Reported measurements

[measured] ZrO2 (approximate): melting point = 2760 °C
[measured] MgBr2(H2O)6: melting point = 174.2 °C
[measured] P2O5: melting point = 580 °C
[measured] K2Ge2O5: melting point = 797 °C
[measured] RbBr (Fm-3m, B1): melting point = 680 °C
[measured] Ba3YCl9 (incongruent): melting point = 664 °C
[measured] Hg3Tl2S4 (incongruent): melting point = 375 °C
[measured] FeO (wuestite): melting point = 1420 °C
[measured] Al2O3: melting point = 2080 °C
[measured] TiSi (incongruent (peritectic)): melting point = 1570 °C
[measured] PtF4: melting point = 600 °C
[measured] HfB2 (approximate): melting point = 3250 °C
[measured] Na2CO3 (congruent): melting point = 851 °C
[measured] Pt: melting point = 1789 °C
[measured] Cd0.6Cu0.4 (δ): melting point = 562 °C
[measured] H2SO4(H2O): melting point = 8 °C
[measured] Mg2Si (congruent): melting point = 1085 °C
[measured] RbPb2Bi3Te7 (orthorhombic): melting point = 579 °C
[measured] ZnCl2(H2O)3: melting point = 7 °C
[measured] Tl4CdI6 (incongruent): melting point = 357 °C
[measured] Bi2S3 (bismuthinite, orthorhombic, congruent): melting point = 760 °C
[measured] ClF (solid): melting point = -154 °C
[measured] V (99.8% purity): melting point = 1900 °C
[measured] HBO2 (HBO2 I, cubic): melting point = 236 °C
[measured] Y3Al5O12 (Ia-3d, garnet, Ce-doped): melting point = 1940 °C
[measured] TiPd3 (P63/mmc, TiNi3 type, congruent): melting point = 1530 °C
[measured] H2O (ice): melting point = 0 °C
[measured] Y: melting point = 1524 °C
[measured] Ta2Be17: melting point = 1990 °C
[measured] S (α-S8): melting point = 112.8 °C
[measured] Li3PO4: melting point = 1220 °C
[measured] K3TiCl6: melting point = 762 °C